The valence and conduction bands of Co₂Ge₃Te₃ are separated by 0.77 eV.

CsCuTeS₃ exhibits a band gap of 2.15 eV.